{"formula": "CuSe (P63/mmc, at 640 nm, klockmannite, R2, higher of the anisotropic pair)", "source": "measured", "reflectance [%]": 33}
{"formula": "Fe2O3 (R-3c, at 589 nm, hematite, along c)", "source": "measured", "reflectance [%]": 25}
{"formula": "BaTiO3 (at 308 nm, mainly polished surfaces, 298 K)", "source": "measured", "reflectance [%]": 29}
{"formula": "Ge (at 424 nm, etched surface, near-normal incidence, 300 K)", "source": "measured", "reflectance [%]": 45}
{"formula": "CaCO3 (at 94000 nm, calcite, residual-ray band)", "source": "measured", "reflectance [%]": 66}
{"formula": "IrAs2 (P21/c, at 589 nm, iridarsenite, R1, natural grain with minor Ru)", "source": "measured", "reflectance [%]": 45}
{"formula": "SiO (amorphous, at 413.3 nm)", "source": "measured", "reflectance [%]": 13}
{"formula": "Cr (at 10000 nm, largest of several measurements, 300 K)", "source": "measured", "reflectance [%]": 95}
{"formula": "RuAsS (at 546 nm, ruarsite, natural mineral, polished section)", "source": "measured", "reflectance [%]": 44}
{"formula": "CuFe2S3 (Pnma, at 400 nm, cubanite, R2, polished section)", "source": "measured", "reflectance [%]": 24}
{"formula": "Rh (film, at 10000 nm, freshly deposited film, 298 K)", "source": "measured", "reflectance [%]": 96}
{"formula": "Bi2Te3 (at 650 nm, tellurobismuthite)", "source": "measured", "reflectance [%]": 66}
{"formula": "V (at 1239.8 nm)", "source": "measured", "reflectance [%]": 73}
{"formula": "Pb5Sb4S11 (at 550 nm, boulangerite, monoclinic, polarised parallel to c (Rp), along c)", "source": "measured", "reflectance [%]": 38}
{"formula": "Pb4FeSb6S14 (at 400 nm, jamesonite, mean over grains, unpolarised, in air)", "source": "measured", "reflectance [%]": 35}
{"formula": "NiTeSe (P-3m1, at 400 nm, kitkaite, R1, lower of the anisotropic pair)", "source": "measured", "reflectance [%]": 46}
{"formula": "Cu12Sb4S13 (I-43m, at 700 nm, tetrahedrite, natural mineral, polished section)", "source": "measured", "reflectance [%]": 30}
{"formula": "W (at 400 nm, polished surface, 293 K)", "source": "measured", "reflectance [%]": 41}
{"formula": "Al (film, at 550 nm)", "source": "measured", "reflectance [%]": 92}
{"formula": "TiO2 (P42/mnm, at 546 nm, rutile)", "source": "measured", "reflectance [%]": 20}
{"formula": "NiAs (nickeline, green light, along c)", "source": "measured", "reflectance [%]": 43}
{"formula": "Pd14Ag2Te9 (I4/m, at 589 nm, lukkulaisvaaraite, R1, lower of two polarisations)", "source": "measured", "reflectance [%]": 52}
{"formula": "Ag5Te3 (at 586 nm, stuetzite, natural mineral, mean over grains and orientations)", "source": "measured", "reflectance [%]": 38}
{"formula": "PbSnS2 (Pnma, at 400 nm, teallite, R1, polished section)", "source": "measured", "reflectance [%]": 42}